Experimental results

## AlN (donor, for Si)
Experimental results
defect level below the conduction band: 250 meV

## ZnO (donor, interstitial, tentative assignment, thermal activation energy, for H)
Experimental results
defect level below the conduction band: 37 meV

## Si (-/0 transition, for divacancy)
Experimental results
defect level below the conduction band: 410 meV

## GaP (donor, P site, optical ionization, for Te)
Experimental results
defect level below the conduction band: 96 meV

## ZnO (shallow donor, H on O site, hydrogen-annealed red sample, preliminary, for H)
Experimental results
defect level below the conduction band: 45 meV

## Si (donor, ground state 1s(A1), for P)
Experimental results
defect level below the conduction band: 46 meV

## SiC (P63mc, 6H, donor, deepest nitrogen level, for N)
Experimental results
defect level below the conduction band: 142 meV

## GaN (donor, V site, low concentration limit, for O)
Experimental results
defect level below the conduction band: 39 meV

## SiC (6H, donor, quasicubic (k) site, thermal ionization, for N)
Experimental results
defect level below the conduction band: 138 meV